Measured properties

- Sr3Sn2S7 (orthorhombic): unit cell (measured) a = 11.44 Å, b = 12.42 Å, c = 3.93 Å
- Tl2Ba2Ca2Cu3O10 (tetragonal): unit cell (measured) a = 3.85 Å, c = 35.58 Å
- Sr1.9Na0.03FeMoO6 (I4/m, polycrystal, double perovskite, tetragonal I4/m, 86.59% Fe/Mo order, Na content by ICP, 298 K): unit cell (measured) a = 5.571 Å, c = 7.899 Å
- K0.95Li0.05Ta0.61Nb0.39O3 (Pm-3m, cubic perovskite, 298 K): unit cell (measured) a = 3.988 Å
- (NH4)2NaVF6 (Fm-3m, cubic elpasolite): unit cell (measured) a = 8.485 Å
- Au0.75Cu0.09In0.16 (P63/mmc, powder, hcp ζ, quenched from 475 °C, 303 K): unit cell (measured) a = 2.884 Å, c = 4.753 Å
- La2(MoO4)3 (La2(MoO4)3 type): unit cell (measured) a = 5.36 Å, c = 11.86 Å
- Cr3C2 (orthorhombic): unit cell (measured) a = 11.46 Å, b = 5.52 Å, c = 2.821 Å
- Na4B10O17(H2O)5 (nasinite, 153 K): unit cell (measured) a = 11.967 Å, b = 6.532 Å, c = 11.126 Å
- In (face-centred tetragonal, face-centred tetragonal cell): unit cell (measured) a = 4.58 Å
- MoSe (P63/m): unit cell (measured) a = 8.35 Å, c = 4.44 Å
- Co2HfSn (Fm-3m, L2_1): unit cell (measured) a = 6.218 Å
- La (fcc): unit cell (measured) a = 5.3 Å
- NiSe (P63/mmc, sederholmite, nickeline type): unit cell (measured) a = 3.65 Å, c = 5.34 Å
- Ca5(PO4)3F (fluorapatite): unit cell (measured) a = 9.367 Å, c = 6.884 Å
- Ba7Nb3.88Mo1.12O20.06 (P-3m1, powder, 7H polytype, hydrated, 298 K): unit cell (measured) a = 5.864 Å, c = 16.536 Å
- RbSr2Nb3O10 (P4/mmm): unit cell (measured) a = 3.899 Å, c = 15.283 Å
- Ti0.6Fe0.4 (Pm-3m, B2 (CsCl type), metastable, splat-cooled): unit cell (measured) a = 3.023 Å
- Nb2W3O14 (P4/mbm, tetragonal tungsten bronze): unit cell (measured) a = 12.19 Å, c = 3.934 Å
- K0.49Na0.49Li0.02Nb0.98Bi0.02O3 (ceramic, perovskite, monoclinic cell): unit cell (measured) a = 3.981 Å, b = 3.955 Å, c = 4.002 Å
- Ag3As (hexagonal): unit cell (measured) a = 2.896 Å, c = 4.709 Å
- Ni2Sm7Si6O23(OH)3 (R3c): unit cell (measured) a = 10.58 Å, c = 36.74 Å
- YSBr (powder, FeOCl type): unit cell (measured) a = 5.35 Å, b = 4.06 Å, c = 8.09 Å
- NdFe10Mo2 (I4/mmm, ThMn12 type): unit cell (measured) a = 8.606 Å, c = 4.798 Å